Q: What unit cell has been measured for Cu3P (D0_21)?
A: c = 7.18 Å.

Q: What unit cell has been measured for Pt(NH3)2Cl4 (cis)?
A: a = 11.559 Å, b = 10.225 Å, c = 6.088 Å.

Q: What unit cell has been measured for Pt2FeNi (P4/mmm, ferronickelplatinum)?
A: a = 3.871 Å, c = 3.635 Å.

Task: give the experimental result for NiZrH2.7 (filled-up CrB type, oC~19).
Answer: unit cell a = 3.53 Å, b = 10.48 Å, c = 4.3 Å

Task: give the experimental result for GeAs.
Answer: unit cell a = 22.12 Å, b = 3.78 Å, c = 9.45 Å

Task: give the experimental result for K2Ca(CO3)2 (P63/mmc, fairchildite, synthetic).
Answer: unit cell a = 5.294 Å, c = 13.355 Å

Task: give the experimental result for CaMn(CO3)2 (kutnahorite).
Answer: unit cell a = 4.88 Å, c = 16.36 Å

Task: give the experimental result for LiNa2B5P2O14 (monoclinic).
Answer: unit cell a = 8.208 Å, b = 9.151 Å, c = 8.349 Å

Task: give the experimental result for KCa4Si8O20F(H2O)8 (P4/mnc, apophyllite).
Answer: unit cell a = 9 Å, c = 15.8 Å

Q: What unit cell has been measured for CuSnF6 (R-3, LiSbF6 type)?
A: a = 5.13 Å, c = 13.82 Å.

Q: What unit cell has been measured for YBa2Cu4O8 (orthorhombic 124)?
A: a = 3.84 Å, b = 3.87 Å, c = 27.23 Å.

Q: What unit cell has been measured for Nd3Al3Si3O12N2 (hexagonal)?
A: a = 7.987 Å, c = 4.874 Å.

Task: give the experimental result for Bi2Sr2Ca2Cu3O10 (Bi2223, orthorhombic).
Answer: unit cell a = 5.403 Å, b = 5.415 Å, c = 37.074 Å

Task: give the experimental result for Ba2P2O7 (α, orthorhombic).
Answer: unit cell a = 9.35 Å, b = 13.87 Å, c = 5.61 Å

Q: What unit cell has been measured for MgIn2O4 (Fd-3m, spinel, inverse spinel)?
A: a = 8.81 Å.

Q: What unit cell has been measured for Pb7Ca2Al12Si36O99(H2O)32 (maricopaite)?
A: a = 19.43 Å, b = 19.7 Å, c = 7.54 Å.